Measured properties

formula & method & superconducting temperature [K] \\
\hline
Ti0.78Nb0.20Ge0.02 (polycrystal, wire cold-worked from as-cast alloy) & experiment & 7.3 \\
Nb60Ni40 (amorphous, liquid-quenched metallic glass) & experiment & 1.5 \\
SiV3 (Pm-3n, A15, with 0.4% Fe, Mn) & experiment & 16.3 \\
IrCr3 & experiment & 0.45 \\
SeTh (Fm-3m, B1) & experiment & 1.7 \\
YPt2 (Laves) & experiment & 0.5 \\
YBa2Cu3O7 (ceramic, 123, sol-gel prepared, transition width 0.6 K) & experiment & 92 \\
La1.8Sr0.2CuO4 (ceramic, approximate, resistive transition, nominal oxygen content) & experiment & 38 \\
BaPb0.75Bi0.25O3 (perturbed perovskite, maximum over composition) & experiment & 13 \\
Nb3Ge (film, A15, midpoint, sputtered at 975 C table temperature, contains some disordered second phase) & experiment & 21.55 \\
YBa2Cu3O7 (orthorhombic form, approximate) & experiment & 92 \\
YBa2Cu3O6.95 (powder) & experiment & 92 \\
NbSnV2 (Pm-3n, A15) & experiment & 5.5 \\
Nb0.253Ti0.725Ta0.021 & experiment & 7.55 \\
Bi2Sr2Ca2Cu3O10 (film, characteristic of the phase) & experiment & 115 \\
KC6 & experiment & 1.5 \\
YBa2Cu3O6.96 (powder) & experiment & 92.2 \\
TiO (Fm-3m, B1 (NaCl), vacancies reduced by treatment at 90 kbar and 1650 C) & experiment & 2.3 \\
Bi2Sr2CaCu2O8 (Bi-2212, optimum value) & experiment & 95 \\
Ge0.950Te (f.c.c.) & experiment & 0.26 \\
Er0.95Ho0.05Rh4B4 (polycrystal, reentrant superconductor) & experiment & 8.5 \\
Al (polycrystal, transition midpoint, EPT-76 scale) & experiment & 1.181 \\
MoIr (orthorhombic) & experiment & 8.8 \\
YBa2Cu3O7 (oxygen deficit between 0 and 0.2) & experiment & 93 \\